Measurements on LiK2P3O9(H2O) (P21/c) yield a density of 2.4 g/cm³.
Measurements on As4S3 (Pnma, α-dimorphite, directly measured density) yield a density of 3.5 g/cm³.
By experiment, one obtains for Zr (P63/mmc, α (hcp), 298 K) a density of 6.5 g/cm³.
By experiment, one obtains for LiAlSi4O10 (petalite) a density of 2.4 g/cm³.
Measurements on Mg3Sb2 yield a density of 4.1 g/cm³.
Measurements on ScF3 (Pnma, ScF3(II), orthorhombic, X-ray density, metastable phase made at 100 kbar) yield a density of 4 g/cm³.
Measurements on Al (573 K) yield a density of 2.6 g/cm³.
Measurements on Cu (oxygen-free high-conductivity copper) yield a density of 8.9 g/cm³.
By experiment, one obtains for Ar (solid, solid at melting point) a density of 1.6 g/cm³.
Measurements on Pa (body-centred tetragonal, 293 K) yield a density of 15 g/cm³.
Measurements on BaGa2GeS6 (trigonal, X-ray density) yield a density of 3.9 g/cm³.
By experiment, one obtains for Ce2S3 (cubic, 298 K) a density of 5 g/cm³.